Laboratory data

Task: give the experimental result for V (350 K).
Answer: resistivity 24.2 μΩ cm

Q: What resistivity has been measured for Li (273 K)?
A: 8.47 μΩ cm.

Q: What resistivity has been measured for Pb (cable sheath grade, 293 K)?
A: 21.4 μΩ cm.

Task: give the experimental result for Cu0.256Au0.744 (10 wt% Cu, 300 K).
Answer: resistivity 10.91 μΩ cm

Q: What resistivity has been measured for Ru (conductivity, rounded, 298 K)?
A: 6.6667 μΩ cm.

Q: What resistivity has been measured for Mn (α, residual resistivity subtracted, 200 K)?
A: 135.5 μΩ cm.

Q: What resistivity has been measured for Rh (ideal part, residual resistivity 0.0084 uohm cm separated, 160 K)?
A: 2.12 μΩ cm.

Task: give the experimental result for Tm (P63/mmc, hcp, along a, 298 K).
Answer: resistivity 88 μΩ cm

Q: What resistivity has been measured for Au0.92Cd0.08 (disordered solid solution)?
A: 6.18 μΩ cm.

Q: What resistivity has been measured for Mo (293 K)?
A: 5.56 μΩ cm.

Task: give the experimental result for Po (295 K).
Answer: resistivity 46.2 μΩ cm

Task: give the experimental result for W (wire sample).
Answer: resistivity 5.38 μΩ cm